Laboratory data

By experiment, one obtains for C (graphite, C 1s, for C) a core-level binding energy of 284.5 eV.

By experiment, one obtains for ZnO (1s, for O) a core-level binding energy of 530.2 eV.

By experiment, one obtains for K2TaF7 (F 1s, for F) a core-level binding energy of 685.3 eV.

By experiment, one obtains for Lu(OH)3 (film, Lu 4f doublet, higher-energy component, thin surface hydroxide layer on Lu2O3, for Lu) a core-level binding energy of 10.4 eV.

By experiment, one obtains for Ta2O5 (4f7/2, for Ta) a core-level binding energy of 26.6 eV.

Measurements on Ge (3p1/2, for Ge) yield a core-level binding energy of 124.9 eV.

Measurements on Fe4N (1s, for N) yield a core-level binding energy of 398.8 eV.

Measurements on Yb2O3 (5s, for Yb) yield a core-level binding energy of 53 eV.

By experiment, one obtains for MgO (2p, for Mg) a core-level binding energy of 50.6 eV.

By experiment, one obtains for GaP (3d, mean of doublet, relative to valence band top, for Ga) a core-level binding energy of 18.55 eV.

By experiment, one obtains for Y (2p3/2, for Y) a core-level binding energy of 2078.3 eV.

By experiment, one obtains for CdI2 (Cd 4d, ionization energy corrected for charging, for Cd) a core-level binding energy of 17.3 eV.